Laboratory data

Experiment gives U (298 K) a thermal conductivity of 29 W/(m K).

Experiments find that Fe (Armco iron, 99.92% pure, 473.15 K) has a thermal conductivity of 62 W/(m K).